Measured properties

Mg0.14Zn0.86O (P63mc, film, wurtzite, 1LO line, 325 nm excitation) was studied experimentally, and its zone-centre LO phonon equals 615 cm⁻¹.